[experimental] NbO (ordered defect NaCl): superconducting temperature = 1.5 K